Experiment gives Cs (sublimation energy) a cohesive energy of 0.827 eV per atom.
Experiment gives Hg (solid, 0 K) a cohesive energy of 0.65 eV per atom.
Experiment gives Sn (0 K) a cohesive energy of 3.14 eV per atom.
Experiment gives Tb (standard sublimation enthalpy) a cohesive energy of 3.89 eV per atom.
Experiment gives Ag (heat of sublimation to atoms) a cohesive energy of 2.9 eV per atom.
Experiment gives Rh (Fm-3m, fcc) a cohesive energy of 5.75 eV per atom.
Experiments find that C (heat of sublimation at 298 K, 298 K) has a cohesive energy of 7.4 eV per atom.
Experiment gives CoF2 a cohesive energy of 4.37 eV per atom.
Experiment gives CaO (cubic, atomization enthalpy at 298 K, 298 K) a cohesive energy of 5.5 eV per atom.
Experiments find that Si has a cohesive energy of 4.65 eV per atom.
Experiment gives Cr (sublimation energy) a cohesive energy of 4.12 eV per atom.
Experiments find that B has a cohesive energy of 5.814 eV per atom.
Experiment gives Al (corrected to 0 K, 0 K) a cohesive energy of 3.39 eV per atom.
Experiment gives UN (cubic, atomization enthalpy at 298 K, 298 K) a cohesive energy of 6.68 eV per atom.
Experiment gives BaO a cohesive energy of 5.15 eV per atom.
Experiment gives Kr (solid, heat of sublimation) a cohesive energy of 0.11 eV per atom.